{"formula": "TiO2 (P42/mnm, rutile, 1s, lattice oxygen, approximate, for O)", "source": "measured", "core-level binding energy [eV]": 530.6}
{"formula": "Sc (3p1/2, relative to Fermi level, for Sc)", "source": "measured", "core-level binding energy [eV]": 28.3}
{"formula": "WSe2 (film, 2H, 3d3/2, for Se)", "source": "measured", "core-level binding energy [eV]": 55.37}
{"formula": "Yb (5s, for Yb)", "source": "measured", "core-level binding energy [eV]": 52.7}
{"formula": "Mg (2p1/2, for Mg)", "source": "measured", "core-level binding energy [eV]": 49.6}
{"formula": "NaI (4s, relative to conduction band bottom, for I)", "source": "measured", "core-level binding energy [eV]": 187.5}
{"formula": "FeO (2p3/2, for Fe)", "source": "measured", "core-level binding energy [eV]": 709.6}
{"formula": "TiO2 (2p, higher-energy peak of doublet, for Ti)", "source": "measured", "core-level binding energy [eV]": 465.28}